## Cu0.169Ni0.831 (composition converted from wt%, 373 K)
Experimental results
thermal conductivity: 25.5 W/(m K)

## Fe (commercial purity ingot, 300 K)
Experimental results
thermal conductivity: 66 W/(m K)

## LuAlO3 (Pnma, perovskite, undoped, average of literature values, 298 K)
Experimental results
thermal conductivity: 11 W/(m K)

## Cr (highest-purity specimen, 100 K)
Experimental results
thermal conductivity: 158 W/(m K)

## FeO (wustite, 673 K)
Experimental results
thermal conductivity: 8 W/(m K)

## Pt0.9Ir0.1 (composition converted from weight %, 273.15 K)
Experimental results
thermal conductivity: 30.936 W/(m K)

## C (Fd-3m, diamond)
Experimental results
thermal conductivity: 1300 W/(m K)

## Ni (total, at twice the Debye temperature)
Experimental results
thermal conductivity: 61 W/(m K)